Measured properties

Q: What formation enthalpy has been measured for MgC2O4 (298 K)?
A: -1269 kJ/mol.

Q: What formation enthalpy has been measured for HfCl4 (298 K)?
A: -1050 kJ/mol.